Laboratory data

As measured, Hf0.25Zr0.25Ta0.25Ti0.25C (ceramic, 97.1% dense, high-pressure sintered) is found to have a Vickers hardness of 25.7 GPa.

SiC (P63mc, (0001) face, 6H, 298 K) was studied experimentally, and its Vickers hardness equals 25 GPa.

CaCO3 (R-3c, calcite) was studied experimentally, and its Vickers hardness equals 1 GPa.

Ce0.12Zr0.88O2 (ceramic, tetragonal, typical value, 12 mol% CeO2 TZP) was studied experimentally, and its Vickers hardness equals 7 GPa.

As measured, SiC (ceramic, reaction sintered, may contain free Si) is found to have a Vickers hardness of 25.4 GPa.

As measured, Ge ((111) face, Meyer hardness, 1.08 HV, load about 2 N) is found to have a Vickers hardness of 7.776 GPa.

As measured, ZrB2 (P6/mmm, C32, 50 g load) is found to have a Vickers hardness of 21.6 GPa.

As measured, Al2O3 (ceramic, α, sintered, 1 kg load, 15 s, 293 K) is found to have a Vickers hardness of 16 GPa.

Ti (polycrystal, commercial-purity grade 2, coarse-grained) was studied experimentally, and its Vickers hardness equals 1.8 GPa.

VN (film) was studied experimentally, and its Vickers hardness equals 16 GPa.

YBa2Cu3O6 (oxygen deficit approximately 1, load 0.15-0.35 N, 300 K) was studied experimentally, and its Vickers hardness equals 7 GPa.

TiB2 (ceramic, hot pressed, 94.4% dense, 1173 K) was studied experimentally, and its Vickers hardness equals 7.2 GPa.

As measured, Si3N4 (ceramic, 99% dense, grain size 500-1000 nm) is found to have a Vickers hardness of 32.4 GPa.

As measured, Ti3Si0.5Ge0.5C2 (polycrystal, asymptotic value at high load) is found to have a Vickers hardness of 2.5 GPa.

SrHfO3 (polycrystal, perovskite type, 1 kg load, sample about 91% dense) was studied experimentally, and its Vickers hardness equals 9.3 GPa.

As measured, Nb2SnC (polycrystal) is found to have a Vickers hardness of 3.8 GPa.

As measured, HfC (Fm-3m, NaCl type) is found to have a Vickers hardness of 27 GPa.

(Co0.855Nb0.145)98B2 (amorphous) was studied experimentally, and its Vickers hardness equals 8.3 GPa.

As measured, Ti2AlC (MAX phase) is found to have a Vickers hardness of 4.5 GPa.

As measured, B4.55C (polycrystal, rhombohedral, load 200 gf, dwell 15 s) is found to have a Vickers hardness of 33.8 GPa.

As measured, Y4Al2O9 (ceramic, intrinsic, dense SPS ceramic) is found to have a Vickers hardness of 4.3 GPa.

As measured, Yb2Si2O7 (β) is found to have a Vickers hardness of 7.3 GPa.

As measured, Yb2SiO5 is found to have a Vickers hardness of 6.4 GPa.

As measured, Zn0.02Cd0.98Te (25 g load) is found to have a Vickers hardness of 0.5 GPa.

As measured, Ni0.76Al0.24 (298 K) is found to have a Vickers hardness of 2.16 GPa.

As measured, BN (cubic, 298 K) is found to have a Vickers hardness of 45 GPa.

As measured, C (amorphous, film, diamond-like carbon, filtered arc) is found to have a Vickers hardness of 39.2 GPa.

As measured, Al6Si2O13 (ceramic, mullite) is found to have a Vickers hardness of 16 GPa.

SiC (ceramic, armour-grade tile, density 3.154 g/cm3) was studied experimentally, and its Vickers hardness equals 25.1 GPa.

As measured, ZrC ((100) face, Meyer hardness, 1.08 HV) is found to have a Vickers hardness of 23.76 GPa.

As measured, Ni3B is found to have a Vickers hardness of 10.7 GPa.

As measured, CuAl (polycrystal, η, 49 N load) is found to have a Vickers hardness of 6.27 GPa.